compound & method & cohesive energy [kJ/mol] \\
\hline
Cd (enthalpy of atomisation) & experiment & 112 \\
Sr (enthalpy of atomisation at 298.15 K, 298 K) & experiment & 165 \\